HfV2 (calorimetric) by measurement -> Debye temperature 187 K
MoC by measurement -> Debye temperature 620 K
SnTe (cubic) by measurement -> Debye temperature 132 K
In (from measurements near half the Debye temperature) by measurement -> Debye temperature 140 K
Te (Debye fit near T/theta = 0.3, calorimetric) by measurement -> Debye temperature 130 K
NbC0.908 (calorimetric) by measurement -> Debye temperature 555 K